GeTe (Fm-3m, galenite, solid at the melting point, 998 K) | measured | density 5.97 g/cm³
VSi2 (hexagonal) | measured | density 4.5 g/cm³
Be3Al2Si6O18 (beryl, natural gem) | measured | density 2.69 g/cm³
Na3Ca(Si3Al3)O12S (lazurite) | measured | density 2.4 g/cm³
Fe3C (Pnma, Fe3C type, orthorhombic) | measured | density 7.69 g/cm³
MgAlPO5 (α, monoclinic, calculated from X-ray cell) | measured | density 2.71 g/cm³
Pb4SO4(CO3)2(OH)2 (P21/c, leadhillite, calculated from unit cell) | measured | density 6.57 g/cm³
Nb2O5 (I4/mmm, M) | measured | density 4.4 g/cm³
Cu2O (cuprite, approximate specific gravity of mineral) | measured | density 6 g/cm³
KAlSi3O8 (P-1, microcline) | measured | density 2.55 g/cm³
Ca2SiO4 (α' (bredigite)) | measured | density 3.31 g/cm³
Ag2S (argentite) | measured | density 7 g/cm³
Mg2SiO4 (wadsleyite) | measured | density 3.474 g/cm³
Lu2O3 (ceramic, cubic bixbyite, Eu-doped) | measured | density 9.4 g/cm³
K2WO4 (C2/m, monoclinic) | measured | density 4.208 g/cm³
Co (near STP) | measured | density 8.9 g/cm³
Tb2O3 (cubic, theoretical density) | measured | density 7.74 g/cm³
Ni (commercially pure, low carbon) | measured | density 8.9 g/cm³
Ca0.835Mg0.67Al10.33O17 (β''-Al2O3) | measured | density 3.295 g/cm³
AgI (P63mc, iodargyrite, hexagonal) | measured | density 5.7 g/cm³
S (fused) | measured | density 1.99 g/cm³
ZnIn2Te4 (I-4, defect chalcopyrite) | measured | density 5.83 g/cm³
Ir (fcc, 293 K) | measured | density 22.7 g/cm³
CsICl4 | measured | density 3.374 g/cm³
Cu3B7O13I (F-43c, cubic boracite, X-ray density) | measured | density 4.608 g/cm³
Ca4(PO4)2O (P21, monoclinic) | measured | density 3.05 g/cm³
Cu3AsS4 (orthorhombic) | measured | density 4.37 g/cm³
NH4MnO4 (298 K) | measured | density 2.22 g/cm³
CaSO4(H2O)2 (selenite (gypsum), 290 K) | measured | density 2.3 g/cm³
PbI2 (hexagonal (brucite type)) | measured | density 6.16 g/cm³
YBa2Cu3O7 (orthorhombic) | measured | density 6.27 g/cm³
Nd1.32Pb1.68Ge1.67Se7 (hexagonal, calculated from X-ray cell) | measured | density 6.35 g/cm³